| formula | elastic constant C33 [GPa], measured |
|---|---|
| CaWO4 (scheelite, 298 K) | 125 |
| SiO2 (quartz, average of three determinations, natural quartz, constant field, IRE 1945 axes) | 106.6 |
| AlN (hexagonal, 298 K) | 395 |
| SiO2 (quartz, 293 K) | 105.3 |
| Mg | 62 |
| ZrSiO4 (zircon, nonmetamict, 298 K) | 489.3 |
| NH4H2PO4 (tetragonal, constant electric field (E = 0)) | 33.8 |
| Be (P63/mmc, hcp α, 99.1% pure, 573 K) | 325.1 |
| BaB2O4 (β (trigonal), 298 K) | 53.3 |
| Cd | 50.9 |
| H2O (ice, adiabatic, artificial ice, corrected to -16 C, 257 K) | 14.43 |
| C (P63/mmc, graphite) | 36.5 |
| MgF2 (P42/mnm, sellaite) | 204.7 |
| GaSe | 35.8 |
| Al2SiO5 (andalusite, 298 K) | 380 |
| CsNiF3 (hexagonal) | 64 |
| Co (P63/mmc, α (hcp), adiabatic, 298 K) | 357.4 |
| Y (hexagonal, 75 K) | 79.8 |
| LaNi5 (hexagonal) | 230 |
| RbTiOPO4 | 175 |
| C8K (graphite intercalation compound, 298 K) | 48.5 |
| BaMgF4 (293 K) | 129.7 |
| ZnS (hexagonal, 298 K) | 127.6 |
| LuNi2B2C (77 K) | 306.3 |